As measured, U3Ni3Sn4 (I-43d, Y3Au3Sb4 type, modified Curie-Weiss fit above 25 K) is found to have a Curie-Weiss temperature of -60 K.

As measured, TbNiSi2 (Cmcm, CeNiSi2 type) is found to have a Curie-Weiss temperature of -17 K.

Ho3Al2 was studied experimentally, and its Curie-Weiss temperature equals 10 K.

Fe0.748Al0.252 (Curie-Weiss fit between 1350 and 1500 K) was studied experimentally, and its Curie-Weiss temperature equals 976 K.